[experimental] Pd: pressure derivative of the bulk modulus = 6.4
[experimental] BaO (isothermal, 298 K): pressure derivative of the bulk modulus = 5.67
[experimental] Sn (6-coordinated): pressure derivative of the bulk modulus = 4.9
[experimental] MnF2 (P42/mnm, rutile): pressure derivative of the bulk modulus = 4.2
[experimental] KF (Fm-3m, NaCl structure, isothermal, dB_T/dP, 298 K): pressure derivative of the bulk modulus = 5.38
[experimental] BN (P63mc, wurtzite): pressure derivative of the bulk modulus = 3.5
[experimental] InSb: pressure derivative of the bulk modulus = 4.7
[experimental] UO2: pressure derivative of the bulk modulus = 7.2
[experimental] PbS (Fm-3m, galena, adiabatic modulus): pressure derivative of the bulk modulus = 6.28
[experimental] Fe (ε (hcp), high-pressure phase, extrapolated to zero pressure): pressure derivative of the bulk modulus = 4.29
[experimental] Mg2SiO4 (polycrystal, beta phase (β), adiabatic, linear fit to about 12 GPa, 298 K): pressure derivative of the bulk modulus = 4.2
[experimental] BN (hexagonal): pressure derivative of the bulk modulus = 5.6
[experimental] Zn (isothermal): pressure derivative of the bulk modulus = 4.4
[experimental] Al2O3 (R-3c, powder, corundum, ruby): pressure derivative of the bulk modulus = 5
[experimental] InSb (F-43m, zincblende): pressure derivative of the bulk modulus = 4.9
[experimental] UAs (8-coordinate, high-pressure phase): pressure derivative of the bulk modulus = 2